Laboratory data

- K3Ir(NO2)6 (J2_1 or related cubic structure): unit cell (lab-measured) a = 10.6 Å
- Eu3Ti2O7 (Sr3Ti2O7 type): unit cell (lab-measured) a = 3.9 Å, c = 20.28 Å
- CuMnO2 (powder, crednerite): unit cell (lab-measured) a = 5.55 Å
- CuLuSe2 (P-3, trigonal): unit cell (lab-measured) a = 4.01 Å, c = 6.43 Å
- Fe0.5Mn0.415Al0.075C0.01 (Fm-3m, polycrystal, fcc austenite, 298 K): unit cell (lab-measured) a = 3.65 Å
- Al2Cu (Ω): unit cell (lab-measured) a = 4.96 Å, b = 8.59 Å, c = 8.48 Å
- RbAg4I5 (P4132, 298 K): unit cell (lab-measured) a = 11.24 Å
- Mn0.79Hg0.21Te0.88 (F-43m, zincblende, Te-deficient, annealed in Hg vapour at 550 C): unit cell (lab-measured) a = 6.36 Å
- CaSi (orthorhombic): unit cell (lab-measured) a = 3.91 Å, b = 4.59 Å, c = 10.79 Å
- RbSeH (rock-salt type (radical centres)): unit cell (lab-measured) a = 7.16 Å
- SiC (6H, 300 K): unit cell (lab-measured) a = 3.07 Å
- Pu (γ, 483 K): unit cell (lab-measured) a = 3.16 Å, b = 5.76 Å